Measured properties

| composition | spin-orbit splitting of the valence band [meV], measured |
|---|---|
| Si | 43 |
| Ga0.5In0.5P (film, approximate, CuPt-type ordered alloy, split-off edge minus gap, 298 K) | 100 |